E_g(Tl2O3) = 1.4 eV. Another example is K3Li2Nb5O15, with a band gap of 3.2 eV.